AgBr (Fm-3m, rock salt, adiabatic modulus, isothermal pressure derivative, 300 K) by measurement -> pressure derivative of the bulk modulus 7.02